Reported measurements

Task: give the experimental result for Tm2Si2O7.
Answer: unit cell a = 6.82 Å, b = 8.91 Å, c = 4.7 Å

Task: give the experimental result for ZnCl2 (I-42d, α).
Answer: unit cell a = 5.4 Å

Task: give the experimental result for Li (Im-3m, bcc).
Answer: unit cell a = 3.52 Å

Q: What unit cell has been measured for AgCd2GaS4 (orthorhombic)?
A: c = 6.6 Å.

Task: give the experimental result for Mn (I4/mmm, γ, face-centered tetragonal, rapidly cooled to room temperature, face-centered cell).
Answer: unit cell a = 3.78 Å, c = 3.52 Å

Q: What unit cell has been measured for Rh5Ge3 (oP16)?
A: a = 5.42 Å, b = 10.32 Å, c = 3.96 Å.

Task: give the experimental result for Mg0.88Al0.90Si1.33O6H1.87 (P-31m, phase D).
Answer: unit cell a = 4.75 Å, c = 4.31 Å

Q: What unit cell has been measured for Hg3Te2UCl6 (monoclinic)?
A: a = 6.83 Å, b = 7.86 Å, c = 13.63 Å.

Task: give the experimental result for NaEuS2 (R-3m, α-NaFeO2 type).
Answer: unit cell a = 4.04 Å, c = 19.92 Å

Task: give the experimental result for YPO4.
Answer: unit cell a = 6.88 Å, c = 5.98 Å

Task: give the experimental result for NiTiO3 (R-3, ilmenite).
Answer: unit cell a = 5.04 Å, c = 13.82 Å

Task: give the experimental result for BeB2 (P6/mmm, hexagonal).
Answer: unit cell a = 9.81 Å, c = 9.57 Å